Values from experiment

formula, source, unit cell
Ho6WO12 (cubic), experimental, a = 10.58 Å
"SrCe2Se4 (I-43d, Th3P4 type)", experimental, a = 9.06 Å
"K3Ba3C60 (Im-3, bcc)", experimental, a = 11.24 Å
"UGa5Ni (P4/mmm, HoGa5Co type)", experimental, "a = 4.237 Å, c = 6.785 Å"
Tl2LiBi(NO2)6 (J2_1 or related), experimental, a = 10.64 Å
"CoGaAlO4 (Fd-3m, spinel, quenched from 1073 K)", experimental, a = 8.198 Å
"Y2Fe17 (R-3m, Th2Zn17 type)", experimental, "a = 8.46 Å, c = 12.41 Å"
"LaZn5 (P6/mmm, D2d)", experimental, "a = 5.416 Å, c = 4.217 Å"